- Cu15Si4 (I-43d, ε, D8_6): unit cell (lab-measured) a = 9.69 Å
- GdCo4B (P6/mmm, CeCo4B type, 298 K): unit cell (lab-measured) a = 5.058 Å